Measured properties

Sm was studied experimentally, and its work function equals 2.7 eV.

As measured, Nb3B2 (extrapolated to 0 K from linear high-temperature dependence) is found to have a work function of 3.4 eV.

Ni ((110) face, fcc) was studied experimentally, and its work function equals 5 eV.

As measured, MoN (film, capacitor top electrode) is found to have a work function of 5.3 eV.

Sn (white tin) was studied experimentally, and its work function equals 4.4 eV.

As measured, Fe (film, clean polycrystalline film, annealed at 333 K) is found to have a work function of 4.3 eV.

As measured, Si (highest value over a doping series) is found to have a work function of 4.9 eV.

ZrB2 (probably effective work function, type uncertain) was studied experimentally, and its work function equals 3.7 eV.

As measured, YB4 (powder, Richardson value, powder cathode on Ta after conditioning, 1530 to 1890 K) is found to have a work function of 3.2 eV.

As measured, Sn (β) is found to have a work function of 4.4 eV.

As measured, Ti is found to have a work function of 4.1 eV.

C (graphite) was studied experimentally, and its work function equals 4.6 eV.

Ta (Richardson plot) was studied experimentally, and its work function equals 4.1 eV.

RuO2 (film, uniformly oxidised, annealed above 600 C) was studied experimentally, and its work function equals 5 eV.

Mo (Richardson-Dushman fit) was studied experimentally, and its work function equals 4.3 eV.

Nd2O3 was studied experimentally, and its work function equals 2.3 eV.

Mo ((100) face, bcc, mean of 4 values) was studied experimentally, and its work function equals 4.5 eV.

Ca was studied experimentally, and its work function equals 2.8 eV.

Ta (Im-3m, (110) face, bcc, mean of published values) was studied experimentally, and its work function equals 4.8 eV.

SiC (in vacuum, 1700-1800 K) was studied experimentally, and its work function equals 4 eV.

Ti (film, disordered film deposited at 77 K, unannealed) was studied experimentally, and its work function equals 3.5 eV.

Ta (wire annealed at 2500 K in high vacuum) was studied experimentally, and its work function equals 4.1 eV.

As measured, C (graphite) is found to have a work function of 4.3 eV.

As measured, Ru is found to have a work function of 4.7 eV.